| formula | unit cell, measured |
|---|---|
| MnF2 (P42/mnm, rutile) | c = 3.29 Å |
| VS (P63/mmc, NiAs type, composition may deviate from nominal) | a = 3.36 Å, c = 5.81 Å |
| KAlSi3O8 (triclinic K-feldspar, diagenetic, natural) | c = 7.21 Å |
| CsCdYSe3 (orthorhombic, 153 K) | a = 4.24 Å, b = 15.82 Å, c = 11.06 Å |
| BaO2 (I4/mmm, C11, tetragonal) | a = 3.82 Å, c = 6.85 Å |
| PbMoO4 (tetragonal) | a = 5.42 Å, c = 12.1 Å |
| PbO (P4/nmm, tetragonal) | a = 3.98 Å, c = 5.03 Å |
| YFe5.8Al6.2 (I4/mmm, ThMn12 type) | a = 8.76 Å, c = 4.91 Å |
| ZnSnAs2 (zinc blende type, cubic, disordered metal atoms) | a = 5.85 Å |
| PrFeO3 (293 K) | a = 5.48 Å, b = 5.58 Å, c = 7.79 Å |
| CuAl6(PO4)4(OH)8(H2O)4 (turquoise, triclinic) | c = 9.9 Å |
| FeUO4 (powder) | a = 4.88 Å, b = 5.1 Å, c = 11.88 Å |
| SiO2 (α-quartz, from 2d of (11-20)) | a = 4.92 Å |
| Pr2CuO4 (tetragonal) | a = 3.95 Å, c = 12.17 Å |
| (NH4)2As2F8O2 | a = 5.09 Å, b = 6.26 Å, c = 13.89 Å |
| HF (orthorhombic, 148 K) | a = 3.42 Å, b = 4.32 Å, c = 5.41 Å |
| MgLiBi (C1 type (fluorite-like)) | a = 6.75 Å |
| Al(UO2)2(PO4)2(OH)(H2O)8 (threadgoldite, monoclinic) | a = 20.17 Å |
| TbNi2B2C (I4/mmm, 298 K) | a = 3.56 Å |
| SnTa2O7 (thoreaulite, natural mineral, some Sn and Ta substitution) | a = 17.14 Å, b = 4.87 Å, c = 5.55 Å |
| Ba1.6PI0.2 (I-43d, anti-Th3P4 type) | a = 9.86 Å |
| Bi2Te3 | a = 4.35 Å |
| Sr0.19Pb1.81GeSe4 (cubic) | a = 14.62 Å |
| Cs (Im-3m, bcc, 5 K) | a = 6.05 Å |
| Li10.2Si0.96Sn0.24P1.8S12 (tetragonal) | a = 8.65 Å, c = 12.53 Å |
| In4CdI6 (P4/mnc, Tl4HgBr6 type) | a = 9.06 Å, c = 9.75 Å |
| Mg2SiO4 (forsterite, 296 K) | a = 4.75 Å, b = 10.19 Å, c = 5.98 Å |
| Pb(OH)2 (hexagonal) | c = 14.73 Å |
| CaTl (Pm-3m, CsCl type) | a = 3.85 Å |
| V7O13 (Magneli phase, triclinic, triclinic, Le Page-Strobel L-cell setting) | a = 5.44 Å, b = 7.01 Å, c = 37.16 Å |
| ZrN (Fm-3m, NaCl type) | a = 4.56 Å |
| Ni74Al18.5Fe7.5 (Pm-3m, polycrystal, γ', annealed at 1100 C, before deformation) | a = 3.56 Å |